Measured properties

Experiments find that SiO2 (α-quartz) has a piezoelectric coefficient e11 of 0.17 C/m².
Experiment gives La3Ga5SiO14 (langasite) a piezoelectric coefficient e11 of -0.4 C/m².